Consider neodymium(III) selenide, which has a band gap of around 1.6 eV. For copper antimony diselenide (CuSbSe2), the band gap is 1.1 eV.